[measured] Sr3(P3O9)2(H2O)7 (mean over all PO4 tetrahedra, for P-O): bond length = 1.54 Å
[measured] BaZrO3 (for Zr-O): bond length = 2.1 Å
[measured] Mn2P2O7(H2O)2 (P21/c, mean over second distinct MnO6 octahedron, for Mn-O): bond length = 2.194 Å
[measured] Ce3Ni6Si2 (ordered Ca3Ag8 type, for Ni-Si): bond length = 2.43 Å
[measured] Ta (bcc, for Ta-Ta): bond length = 2.859 Å
[measured] Sn (Fd-3m, α (diamond structure), from lattice constant, for Sn-Sn): bond length = 2.81 Å
[measured] BaI2 (Pnma, PbCl2 type, for Ba-I): bond length = 3.59 Å
[measured] In0.995Ga0.005Sb (local distance around dilute Ga, for Ga-Sb): bond length = 2.67 Å
[measured] C (bilayer graphene, for C-C): bond length = 1.42 Å
[measured] ReCl3 (bridging Cl within cluster, for Re-Cl): bond length = 2.46 Å
[measured] CaC2 (CaC2 IV, cubic, for C-C): bond length = 1.2 Å
[measured] Mg3Al2Si3O12 (pyrope, mean over the six bonds of the octahedral site, for Al-O): bond length = 1.887 Å